Q: What transition pressure has been measured for AgNO3 (between modifications II and III, 373 K)?
A: 3.4323 GPa.

Q: What transition pressure has been measured for Er (P63/mmc, hP4-La, to hR24-Pr type, 298 K)?
A: 58 GPa.

Q: What transition pressure has been measured for HfO2 (ortho I, to ortho II (cotunnite-type), kinetic limit on compression, not equilibrium, 298 K)?
A: 26 GPa.

Q: What transition pressure has been measured for NH4SCN (326 K)?
A: 0.1 GPa.

Task: give the experimental result for MnCO3 (rhodochrosite, to triclinic MnCO3-II, approximate onset on compression, 298 K).
Answer: transition pressure 45 GPa

Q: What transition pressure has been measured for Ba (P63/mmc, hcp (Ba-II), to incommensurate host/guest tI10.8 (Ba-IV), 298 K)?
A: 12.6 GPa.

Q: What transition pressure has been measured for RbCl (323 K)?
A: 0.5418 GPa.

Q: What transition pressure has been measured for Pb (to hcp)?
A: 13 GPa.

Q: What transition pressure has been measured for RbCl (Fm-3m, NaCl type, to CsCl structure, 293 to 473 K)?
A: 0.5394 GPa.

Task: give the experimental result for NH4HSO4 (between phases IV and V, 460.3 K).
Answer: transition pressure 0.7845 GPa

Task: give the experimental result for Ca(OH)2 (to amorphous, reversible, metastable amorphization).
Answer: transition pressure 11 GPa

Task: give the experimental result for Na (Im-3m, bcc, to fcc, approximate).
Answer: transition pressure 65 GPa

Q: What transition pressure has been measured for Pr (Cmcm, oS4 (alpha-uranium type), to oP4, P212121)?
A: 147 GPa.

Q: What transition pressure has been measured for CsZr2(PO4)3 (R-3c, to R3 structure, 298 K)?
A: 3.4 GPa.

Task: give the experimental result for RbCl (Fm-3m, rocksalt, to CsCl structure).
Answer: transition pressure 0.5 GPa

Q: What transition pressure has been measured for Gd (to dfcc, 300 K)?
A: 33 GPa.

Q: What transition pressure has been measured for Bi (polymorphic transition used for pressure calibration)?
A: 2.55 GPa.

Task: give the experimental result for Ba (Im-3m, bcc, to hexagonal close-packed Ba II).
Answer: transition pressure 5.5 GPa

Q: What transition pressure has been measured for Si (Imma, to simple hexagonal, on pressure increase, 298 K)?
A: 15.6 GPa.

Q: What transition pressure has been measured for KNbO3 (from third high-pressure crystalline phase to amorphous, 298 K)?
A: 15 GPa.

Task: give the experimental result for FeS (P-62c, troilite (FeS I), to MnP-type FeS II, 298 K).
Answer: transition pressure 3.4 GPa

Task: give the experimental result for Ga (hR6, to tI2 (In type), 298 K).
Answer: transition pressure 14 GPa

Q: What transition pressure has been measured for Mg (hcp, to bcc, approximate)?
A: 50 GPa.

Task: give the experimental result for InSb (uncharacterised intermediate, to site-disordered bcc, on pressure increase, 298 K).
Answer: transition pressure 21 GPa